Laboratory data

compound	Curie temperature (experimental) [K]
La0.47Bi0.2Ca0.33MnO3	229
La0.5Ca0.45Ag0.05MnO3 (Pnma, powder, orthorhombic perovskite, in 0.05 T)	238
La0.925Sr0.075Cu0.925Mn0.075SO	200
Ni0.65Rh0.35 (approximate composition, about 35 at.% Rh)	44